Laboratory data

As measured, YbMnO3 (hexagonal, Mn3+ ordering, approximate) is found to have a Néel temperature of 80 K.
La0.3Ca0.7MnO3 was studied experimentally, and its Néel temperature equals 150 K.
As measured, LaVO3 (coincides with structural transition) is found to have a Néel temperature of 140 K.
RbMg0.18Mn0.82Cl3 was studied experimentally, and its Néel temperature equals 78 K.
As measured, Fe2O3 (hematite, weakly ferromagnetic (canted) below this temperature) is found to have a Néel temperature of 956 K.
NiS1.9 (nonstoichiometric, approximate composition) was studied experimentally, and its Néel temperature equals 50 K.
CeB6 (cubic) was studied experimentally, and its Néel temperature equals 2.4 K.
As measured, NiF2 (approximate) is found to have a Néel temperature of 73.2 K.
As measured, CsCoCl3(H2O)2 (from power-law fit of sublattice magnetisation) is found to have a Néel temperature of 3.404 K.
GdAlO3 was studied experimentally, and its Néel temperature equals 3.69 K.
Mn3.5Co0.5N (Pm-3m, powder, antiperovskite, ferrimagnetic to canted antiferromagnetic transition on cooling) was studied experimentally, and its Néel temperature equals 256 K.
Cu4O(SeO3)3 (P21/c, monoclinic, main magnetic transition; further transition at 13 K) was studied experimentally, and its Néel temperature equals 58 K.
As measured, ZnCr1.96Fe0.04O4 (approximate) is found to have a Néel temperature of 12.5 K.
Cr5S6 was studied experimentally, and its Néel temperature equals 158 K.
Nd0.2Dy0.8Sb (approximate) was studied experimentally, and its Néel temperature equals 12 K.
Ce3PdIn11 (P4/mmm, upper of two successive magnetic transitions) was studied experimentally, and its Néel temperature equals 1.63 K.
As measured, UNiSn (first-order, with semiconductor to metal transition) is found to have a Néel temperature of 43 K.
Fe2TeO6 was studied experimentally, and its Néel temperature equals 218.5 K.
LaVO3 (approximate) was studied experimentally, and its Néel temperature equals 140 K.
As measured, DyCo2Si2 is found to have a Néel temperature of 19.5 K.
As measured, MnWO4 (monoclinic) is found to have a Néel temperature of 14.4 K.
TbSb was studied experimentally, and its Néel temperature equals 15.5 K.
As measured, FePS3 (bulk) is found to have a Néel temperature of 118 K.
As measured, UPt3 (weak small-moment antiferromagnetism, approximate) is found to have a Néel temperature of 5 K.
As measured, HoCu2Si2 (second antiferromagnetic transition at 4.7 K) is found to have a Néel temperature of 5.8 K.
As measured, KFeO2 is found to have a Néel temperature of 983 K.
Tb (P63/mmc, hcp, bulk value) was studied experimentally, and its Néel temperature equals 228 K.
Rb2MnCl4 was studied experimentally, and its Néel temperature equals 56 K.
As measured, MnF2 (P42/mnm, rutile) is found to have a Néel temperature of 67.29 K.
FeOOH (α (goethite)) was studied experimentally, and its Néel temperature equals 367 K.
As measured, (Fe0.75Rh0.25)2O3 (R-3c, corundum) is found to have a Néel temperature of 783 K.
As measured, DyAlGa (P6/mmm, AlB2 type, upper of two listed transitions) is found to have a Néel temperature of 51.5 K.